composition, source, bond length [Å]
"PdSb2 (pyrite type, for Pd-Sb, 298 K)", measured, 2.671
"Ba3Al3P5 (R-3c, Ba1-P2 bond, middle of three, for Ba-P)", measured, 3.199
"Th2N2Sb (I4/mmm, U2N2Sb type, for Th-Sb)", measured, 3.56
"Sb (R-3m, A7, for Sb-Sb, 298 K)", measured, 2.906
"CaIrO3 (orthorhombic, two short axial bonds of distorted octahedron, for Ir-O)", measured, 1.94
"LiH (Fm-3m, rock-salt, for Li-H)", measured, 2.04
Ir (for Ir-Ir), measured, 2.69
"MoO2Cl2(POCl3) (P21/c, for P-O)", measured, 1.46
"Cs4Ni3F10 (Cmce, M-F within face-sharing octahedra, for Ni-F)", measured, 2.028
"Y0.4Pr0.6Ba2Cu3O7 (orthorhombic, Y-O(3) bond, shared Y/Pr site, for Y-O)", measured, 2.4273
"K1.74Pt(CN)4(H2O)1.8 (triclinic, for Pt-Pt)", measured, 2.96
"Tl5Te3 (In5Bi3 type, shorter bonds of compressed TlTe6 octahedron, for Tl-Te)", measured, 3.15
"GaAs (deduced from lattice constant, for Ga-As)", measured, 2.448
Co (for Co-Co), measured, 2.49
"Co (P63/mmc, hcp, for Co-Co, 298 K)", measured, 2.51
"AgI (tetrahedral structure, zinc blende or wurtzite, for Ag-I)", measured, 2.815